Laboratory data

By experiment, one obtains for Os (P63/mmc, hcp, approximate, 293 K) a resistivity of 9.5 μΩ cm.
Measurements on Hf (273 K) yield a resistivity of 28 μΩ cm.
By experiment, one obtains for Eu (bcc, 298 K) a resistivity of 90 μΩ cm.
Measurements on W (Im-3m, bcc, limit for highest purity, annealed, 273 K) yield a resistivity of 4.9 μΩ cm.
Measurements on W (3273 K) yield a resistivity of 102 μΩ cm.
By experiment, one obtains for Ga (principal value rho11, along Z1, 298 K) a resistivity of 56 μΩ cm.
Measurements on Cu0.870Pd0.130 (273 K) yield a resistivity of 12 μΩ cm.
Measurements on NiSi2 (film, typical value for thermally formed silicide) yield a resistivity of 35 μΩ cm.
Measurements on Zn (273 K) yield a resistivity of 5.5 μΩ cm.
By experiment, one obtains for Ag (bulk electrical conductivity) a resistivity of 1.6 μΩ cm.
By experiment, one obtains for K (DC) a resistivity of 6.2 μΩ cm.
Measurements on Rh (298 K) yield a resistivity of 4.6 μΩ cm.
Measurements on Ru (P63/mmc, hcp, along c, 293 K) yield a resistivity of 5.7 μΩ cm.
By experiment, one obtains for Mo4O11 (γ, orthorhombic, along a*, 300 K) a resistivity of 2700 μΩ cm.
By experiment, one obtains for Cu (bulk metal) a resistivity of 1.7 μΩ cm.
Measurements on Fe (293 K) yield a resistivity of 9.5 μΩ cm.
Measurements on Ag (conductivity, rounded to one figure) yield a resistivity of 1.7 μΩ cm.
By experiment, one obtains for Mo2C a resistivity of 57 μΩ cm.
Measurements on U (α, ±5%, along [010], 273 K) yield a resistivity of 26 μΩ cm.
By experiment, one obtains for Pt (99.9% purity) a resistivity of 11 μΩ cm.
By experiment, one obtains for Au0.057Pd0.943 (293 K) a resistivity of 14 μΩ cm.
By experiment, one obtains for ZrC (298 K) a resistivity of 42 μΩ cm.
Measurements on HoB12 (298 K) yield a resistivity of 15 μΩ cm.
By experiment, one obtains for La a resistivity of 62 μΩ cm.
By experiment, one obtains for Cd (conductivity, rounded to integer) a resistivity of 7.1 μΩ cm.
By experiment, one obtains for Tc (electrical conductivity, 273 K) a resistivity of 18 μΩ cm.
By experiment, one obtains for Re (P63/mmc, hcp, 273 K) a resistivity of 18 μΩ cm.
Measurements on Li0.28Cd0.72 (printed value is electrical conductivity, 323 K) yield a resistivity of 12 μΩ cm.
Measurements on Fe (673 K) yield a resistivity of 43 μΩ cm.
Measurements on Li (residual resistivity subtracted, 295 K) yield a resistivity of 9.3 μΩ cm.
By experiment, one obtains for Pd (293 K) a resistivity of 11 μΩ cm.
Measurements on Au0.265Pd0.735 (polycrystal, 273 K) yield a resistivity of 25 μΩ cm.